Experiments find that SiO2 (coesite, B,Al-doped, about 73 ppmw B and 116 ppmw Al, 298 K) has a monoclinic angle β of 120 °. Experiment gives As2S3 (orpiment, with 0.2% Tl) a monoclinic angle β of 90 °. Experiment gives Te2(PO4)2O a monoclinic angle β of 104 °. Experiments find that Na2CaFe5Al2Si6O22(OH)2 (mboziite, monoclinic amphibole, natural mineral) has a monoclinic angle β of 105 °. Experiments find that GeBr2 has a monoclinic angle β of 102 °. Experiment gives Cu5V2O10 a monoclinic angle β of 108 °. Experiment gives LaMn7O12 (monoclinic perovskite-like) a monoclinic angle β of 91 °. Experiment gives NdKP4O12 (monoclinic, PrNH4P4O12 type) a monoclinic angle β of 113 °. Experiment gives Hg3AsSbS3 (tvalchrelidzeite, monoclinic) a monoclinic angle β of 92 °. Experiment gives Pb2GeSe4 (α, monoclinic) a monoclinic angle β of 108 °. Experiment gives Ca2In(PO4)(P2O7) a monoclinic angle β of 99 °. Experiments find that SrNi(CN)4(H2O)5 (monoclinic) has a monoclinic angle β of 99 °. Experiments find that NaB3O5(H2O)2 (ameghinite) has a monoclinic angle β of 104 °. Experiments find that AlNbO4 has a monoclinic angle β of 108 °. Experiments find that KInP2S7 has a monoclinic angle β of 99 °. Experiments find that Ca2.89Mg0.11SiO5 (M3, supercell, Z = 36) has a monoclinic angle β of 94 °. Experiments find that V3O7 has a monoclinic angle β of 96 °. Experiments find that LiN3 (monoclinic, 298 K) has a monoclinic angle β of 107 °. Experiments find that Nb31O77F (monoclinic) has a monoclinic angle β of 92 °. Experiment gives Fe2(CO3)(OH)2 (chukanovite) a monoclinic angle β of 98 °. Experiments find that Al2(PO4)(VO4)(H2O)8 (schoderite, monoclinic, alternative smaller cell) has a monoclinic angle β of 79 °. Experiment gives Ba3(P3O9)2(H2O)4 (monoclinic) a monoclinic angle β of 95 °. Experiment gives TlHgAs3S6 (simonite) a monoclinic angle β of 90 °. Experiment gives Ca(BO(OH)2)2 (vimsite) a monoclinic angle β of 91 °. Experiments find that TiBr4 (monoclinic, SnBr4 type) has a monoclinic angle β of 102 °. Experiment gives TiCl4 (SnBr4 type, monoclinic, 241 K) a monoclinic angle β of 103 °. Experiments find that KHCO3 (monoclinic) has a monoclinic angle β of 104 °. Experiments find that VH2P3O10 (P21/n setting) has a monoclinic angle β of 103 °. Experiments find that H4Ca(TeO3)3 (carlfriesite) has a monoclinic angle β of 116 °. Experiments find that Rb4Si2S6 (monoclinic) has a monoclinic angle β of 125 °. Experiment gives Na3Sr(PO4)(CO3) (crawfordite, natural sample, about 0.81 Sr per formula) a monoclinic angle β of 90 °. Experiments find that CaAl2O4 (powder, monoclinic) has a monoclinic angle β of 90 °.